Measurements on Cu2Ba6FeSn4S16 (cubic) yield a unit cell of a = 14.53 Å. Measurements on HgS (γ, hexagonal) yield a unit cell of a = 7.01 Å, c = 14.13 Å.